Reported measurements

## Na6(Sb12O18)(SbS3)2Na1.2(OH)1.2(H2O)4.8 (P63, cetineite type)
Measured results
unit cell: a = 14.15 Å, c = 5.58 Å

## Ca10La5Ce5(SiO4)12(OH)2 (apatite, OH content disputed)
Measured results
unit cell: a = 9.51 Å, c = 7 Å

## Zn2GaTe3Br (cubic)
Measured results
unit cell: a = 6.02 Å

## Nb2C (γ, hcp)
Measured results
unit cell: a = 3.13 Å

## MgCl2(H2O)6 (bischofite)
Measured results
unit cell: a = 9.9 Å, b = 7.15 Å, c = 6.1 Å

## AgTe (empressite)
Measured results
unit cell: a = 8.9 Å, b = 20.07 Å, c = 4.62 Å

## CuCl
Measured results
unit cell: a = 5.4 Å

## Pr2O3 (Ia-3, cubic C-type (bixbyite))
Measured results
unit cell: a = 11.15 Å

## Yb0.9Fe4Sb12 (Im-3, filled skutterudite)
Measured results
unit cell: a = 9.15 Å

## LaCo5 (degassed, hydrogen removed)
Measured results
unit cell: a = 5.11 Å, c = 3.95 Å

## ReF4OSbF5
Measured results
unit cell: a = 5.56 Å, b = 10.2 Å, c = 12.62 Å

## U2N3 (P-3m1, β, La2O3 type)
Measured results
unit cell: a = 3.7 Å, c = 5.83 Å

## TiS (R-3m, TiS (R9,9) type)
Measured results
unit cell: a = 3.42 Å, c = 26.5 Å

## Tm2S3 (R-3c, α-corundum type)
Measured results
unit cell: a = 6.77 Å, c = 18.24 Å

## Cr0.994Mo0.006 (polycrystal, 1.1 wt% Mo, 293 K)
Measured results
unit cell: a = 2.89 Å

## Ce (P63/mmc, dhcp, along a)
Measured results
unit cell: a = 3.68 Å

## Ca4Al8Si28O72(H2O)24 (heulandite)
Measured results
unit cell: a = 17.73 Å, b = 17.82 Å, c = 7.43 Å

## NaAlSi3O8 (albite, triclinic)
Measured results
unit cell: a = 8.17 Å, b = 12.85 Å

## CaC2 (I4/mmm, tetragonal, CaC2 type, face-centred tetragonal cell)
Measured results
unit cell: a = 5.48 Å

## NaBF4 (ferruccite, Ccmm setting)
Measured results
unit cell: a = 6.25 Å, b = 6.82 Å, c = 6.77 Å

## Te(OH)6 (Fd-3c, powder, cubic)
Measured results
unit cell: a = 15.68 Å

## Ba5Sb4 (Gd5Si4 type)
Measured results
unit cell: a = 9.01 Å, b = 17.82 Å, c = 9.04 Å

## Se (β, hexagonal)
Measured results
unit cell: a = 4.36 Å, c = 4.96 Å

## NiO (film, Al-doped, 6.7 at.% Al, sputtered, annealed 400 C)
Measured results
unit cell: a = 4.2 Å

## VS (P63/mmc, NiAs type, 298 K)
Measured results
unit cell: a = 3.33 Å, c = 5.82 Å

## Tm4Ni10Ga21 (Ho4Ni10Ga21 type)
Measured results
unit cell: a = 20.79 Å, b = 15.41 Å, c = 4.06 Å

## Sr4Nd6(SiO4)6(OH)2 (P63/m, apatite)
Measured results
unit cell: a = 9.62 Å, c = 7.1 Å

## CaEr0.5Nb0.5O3 (monoclinic perovskite)
Measured results
unit cell: a = 4.02 Å, b = 4.01 Å, c = 4.02 Å

## Se (hexagonal (gray))
Measured results
unit cell: c = 4.95 Å

## Ba(Y0.67U0.33)O3 ((NH4)3FeF6 type)
Measured results
unit cell: a = 8.7 Å

## Be2C (cubic)
Measured results
unit cell: a = 4.34 Å

## LiNO3 (R-3c)
Measured results
unit cell: a = 4.69 Å, c = 15.22 Å